formula, source, core-level binding energy [eV]
"Cr2O3 (O 1s, for O)", measured, 530.3
"Cs (O2, for Cs)", measured, 13
"Zr (3d3/2, for Zr)", measured, 181.2
"Nd (3s, for Nd)", measured, 1576
"As (2p1/2, for As)", measured, 1359.1
"SrO (O 1s, from SrO2 annealed in vacuum, for O)", measured, 528.8
"Si (1s, for Si)", measured, 1839.8
"Nb2O5 (1s, for O)", measured, 530.7
"Sb2O5 (3d5/2, for Sb)", measured, 530
"Ni (2s1/2, for Ni)", measured, 1008
"Pb (5d3/2, for Pb)", measured, 20.7
"La2O3 (powder, 3d5/2, for La)", measured, 835
"KCl (2s, for K)", measured, 377
"FeS2 (pyrite, 2p3/2, cleaved surface before etching, for Fe)", measured, 707.2
"Ru (3d5/2, bulk component, for Ru)", measured, 280.1
"Si (2p, p-type, 4e19 cm-3 B, relative to Fermi level, for Si)", measured, 99
"Ru (3p3/2, for Ru)", measured, 461.4
"Ge (3d5/2, from valence band top, for Ge)", measured, 29.2
"KIO4 (powder, 2p3/2, relative to vacuum, charging-corrected with C 1s = 290.0 eV, for K)", measured, 298
"Sc2O3 (O 1s, average of database entries, for O)", measured, 529.7
"Os (4f7/2, for Os)", measured, 50
"LiOH (O 1s, average of database entries, for O)", measured, 531.2
"InS (3d3/2, for In)", measured, 452.4
"Sb (4p, for Sb)", measured, 95.6